Laboratory data

compound	heat capacity (lab-measured) [J/(mol K)]
CaZrO3 (300 K)	99.2
FeS2 (298.15 K)	62.2
NiF2	63.9
Cu (293 K)	24.3
TlCl (cubic, 273 K)	52.2
Mg (mean over range, 273 to 373 K)	25.22
Mo (298.15 K)	23.78
Al2O3 (α-corundum, 298.15 K)	79
AsS (β, realgar, 298.15 K)	47
Fe (alpha)	25.09
PbCO3 (298 K)	87.4
Sn2P2S6 (298 K)	240
Fe3O4 (298.15 K)	151.08
Ca(BO2)2 (Pbcn, 298 K)	104
TiO (298 K)	39.98
FeS2 (pyrite, 273 K)	60
SrCO3 (strontianite)	89.5
SiO2 (cristobalite, 298 K)	44.2
ZnF2 (299.42 K)	65.82
GaS (P63/mmc, 298.15 K)	46
Nb (Im-3m, bcc, 298 K)	25.3
Bi (mean over range, 273 to 373 K)	26.08
KCl (273 K)	50.57
PuO2 (Fm-3m, CaF2 type, 298 K)	66.3